Reported measurements

In the laboratory, Zn2SiO4 (ceramic, willemite, microwave frequency, up to 97% dense) shows a static permittivity of 6.5.

According to lab measurements, AgGaS2 (neither constant stress nor constant strain, along a) has a static permittivity of 10.

In the laboratory, Pb(Mn0.0667Nb0.1333Zr0.416Ti0.384)O3 (film, perovskite, at 1 kHz, sputtered 0.3 um film, 298 K) shows a static permittivity of 999.

In the laboratory, Bi0.3925Na0.2925Sr0.315Ti0.9Mg0.05Zr0.05O3 (ceramic, 298 K) shows a static permittivity of 1320.

In the laboratory, Si (n-type Czochralski wafer) shows a static permittivity of 11.9.

According to lab measurements, NdGaO3 (orthorhombic perovskite, approximate value) has a static permittivity of 20.

In the laboratory, AlSb (F-43m, zincblende, low frequency) shows a static permittivity of 11.22.

According to lab measurements, BaLa4Ti4O15 (ceramic, textured ceramic, microwave frequency) has a static permittivity of 53.